Laboratory data

When CaF2 ((111) face, 298 K) is measured, the surface energy is 0.35 J/m².